{"formula": "AlN", "source": "measured", "thermal conductivity [W/(cm K)]": 2.8}
{"formula": "Al2O3 (ceramic, 99.5% Al2O3)", "source": "measured", "thermal conductivity [W/(cm K)]": 0.4}
{"formula": "U3Si (bct, up to 1170 K)", "source": "measured", "thermal conductivity [W/(cm K)]": 0.2}
{"formula": "Ti0.01Mg0.73Fe0.33Al1.93O4 (Fd-3m, spinel, 300 K)", "source": "measured", "thermal conductivity [W/(cm K)]": 0.064}